NdCoO3 (perovskite, for Nd-O) | lab-measured | bond length 2.66 Å
Co(NH3)6ZnCl4Cl (Pnma, to Cl(2) site, for Zn-Cl) | lab-measured | bond length 2.269 Å
K2Mo6Se6 (P63/m, Tl2Mo6Se6 type, shortest of the Mo-chalcogen distances, for Mo-Se) | lab-measured | bond length 2.612 Å
AuCN (for C-N) | lab-measured | bond length 1.15 Å